Reported measurements

| compound | Poisson's ratio, measured |
|---|---|
| PbF2 (Fm-3m, fluorite, Hill average of single-crystal constants, 300 K) | 0.333 |
| Cd (polycrystal, cast rod) | 0.3 |
| ZrC (298 K) | 0.19 |
| ZnS (standard grade) | 0.29 |
| Zr (hexagonal) | 0.29 |
| Sn (polycrystal, tetragonal) | 0.354 |
| Gd (P63/mmc, hcp) | 0.26 |
| Si3N4 (ceramic, reaction-bonded then hot isostatically pressed, 99-100% dense) | 0.23 |
| Gd2SrAl2O7 | 0.243 |
| K (bcc, tension along [100], derived from measured elastic constants, along [100], 298 K) | 0.45 |
| Pt (polycrystal, cast rod) | 0.387 |
| ZrSiO4 (zircon (metamict), metamict, radiation-damaged; Hill average, 298 K) | 0.302 |